Measured properties

formula	saturation moment per atom (experimental) [μB]
Fe1.67Ge (P63/mmc, β, B8_2 (Ni2In type), extrapolated to 0 K, per Fe atom, 0 K)	0.869
Tb0.8Dy0.2Al2 (4.2 K)	2.84
Fe (bulk, ground state)	2.22
CuCr2O4 (spinel, at 10 kOe, 4.2 K)	0.103
GdCo4B	0.533
Co2MnGe (Heusler)	1.27
YNi3	0.04
UFe4P12 (Im-3, filled skutterudite, in fields above 10 T, 1.3 K)	0.0765